Task: give the experimental result for Ho (P63/mmc, hcp, along a, 298 K).
Answer: resistivity 102 μΩ cm

Task: give the experimental result for ZrB2 (P6/mmm, C32, at liquid-air temperature).
Answer: resistivity 1.8 μΩ cm

Q: What resistivity has been measured for TiC (ceramic, sample density 4.77 g/cm3, 19.3 wt% C, 959 K)?
A: 87 μΩ cm.

Task: give the experimental result for Fe (Im-3m, polycrystal, bcc, high-purity vacuum-melted iron, 589 K).
Answer: resistivity 32 μΩ cm

Task: give the experimental result for NbTe2 (77 K).
Answer: resistivity 30 μΩ cm

Q: What resistivity has been measured for Fe2VAl (Fm-3m, DO3 type, semiconductor-like temperature dependence, 300 K)?
A: 850 μΩ cm.

Q: What resistivity has been measured for In (ideal resistivity, 295 K)?
A: 8.8 μΩ cm.

Q: What resistivity has been measured for Ni0.80Fe0.20 (Fm-3m, fcc (A1), approximate)?
A: 16 μΩ cm.

Q: What resistivity has been measured for Al (electrical conductivity, 100 K)?
A: 0.48 μΩ cm.

Task: give the experimental result for Hf (electrical conductivity, 273 K).
Answer: resistivity 29 μΩ cm

Task: give the experimental result for Be (electrical conductivity, 298 K).
Answer: resistivity 4 μΩ cm

Task: give the experimental result for Mg (P63/mmc, cph, 293 K).
Answer: resistivity 4.2 μΩ cm

Task: give the experimental result for TiB2 (probably sintered sample, 298 K).
Answer: resistivity 14 μΩ cm

Q: What resistivity has been measured for Al0.1103Cu0.8897 (273 K)?
A: 9.4 μΩ cm.

Q: What resistivity has been measured for Cu0.140Ni0.860 (15 wt% Cu, 273 K)?
A: 22 μΩ cm.

Task: give the experimental result for Tb (298 K).
Answer: resistivity 115 μΩ cm